Measured properties

Q: What formation enthalpy has been measured for CaSO4 (soluble α, 298 K)?
A: -340.64 kcal/mol.

Task: give the experimental result for Mn(NH3)2Cl2 (298 K).
Answer: formation enthalpy -175.9 kcal/mol

Q: What formation enthalpy has been measured for BaF2 (298 K)?
A: -287.9 kcal/mol.

Q: What formation enthalpy has been measured for AgNCS?
A: 21 kcal/mol.

Q: What formation enthalpy has been measured for NH2OH(HCl) (solid, 298 K)?
A: -75.9 kcal/mol.

Task: give the experimental result for PdO (standard value).
Answer: formation enthalpy -26.8 kcal/mol

Q: What formation enthalpy has been measured for GeS (298 K)?
A: -18.2 kcal/mol.

Q: What formation enthalpy has been measured for Cr(H2O)6Cl3 (298 K)?
A: -579 kcal/mol.

Q: What formation enthalpy has been measured for SbBr3?
A: -61.4 kcal/mol.

Q: What formation enthalpy has been measured for Ca(H2PO4)2 (298 K)?
A: -744.4 kcal/mol.

Task: give the experimental result for AgNO2 (298 K).
Answer: formation enthalpy -10.77 kcal/mol

Task: give the experimental result for CaS.
Answer: formation enthalpy -115.3 kcal/mol

Task: give the experimental result for CeS (Fm-3m, NaCl type).
Answer: formation enthalpy -117.9 kcal/mol

Q: What formation enthalpy has been measured for ZrO2 (298 K)?
A: -258.2 kcal/mol.

Q: What formation enthalpy has been measured for MoO2Br2 (298 K)?
A: -148.6 kcal/mol.

Q: What formation enthalpy has been measured for SeO2 (298 K)?
A: -53.8 kcal/mol.

Q: What formation enthalpy has been measured for VI3 (R-3, BiI3 type, 298 K)?
A: -67 kcal/mol.

Task: give the experimental result for WSi2 (tetragonal).
Answer: formation enthalpy -22.4 kcal/mol

Q: What formation enthalpy has been measured for VOSO4 (298 K)?
A: -312.5 kcal/mol.

Task: give the experimental result for SiC (F-43m, β, 298 K).
Answer: formation enthalpy -17.49 kcal/mol

Task: give the experimental result for NH4F (ZnO type).
Answer: formation enthalpy -111.9 kcal/mol

Task: give the experimental result for Tl2CrO4 (298 K).
Answer: formation enthalpy -225.8 kcal/mol

Task: give the experimental result for BeSO4(H2O) (298 K).
Answer: formation enthalpy -361 kcal/mol

Task: give the experimental result for NH4H2AsO4 (298 K).
Answer: formation enthalpy -251.47 kcal/mol